Values from experiment

| composition | density [g/cm³], experimental |
|---|---|
| PbF2 (Fm-3m, powder, CaF2 type, 310 K) | 7.8 |
| PbBi2S4 (galenobismutite, orthorhombic) | 7 |
| CaWO4 (scheelite, 298 K) | 6.1 |
| Al2(UO2)(PO4)2(OH)2(H2O)8 (furongite, triclinic, calculated from X-ray cell) | 2.8 |
| PuSi (Pnma, FeB type, from X-ray cell) | 10 |
| LiAlSi2O6 (α-spodumene, monoclinic) | 3.1 |
| Sm (hexagonal) | 7.5 |
| MnAs | 6.3 |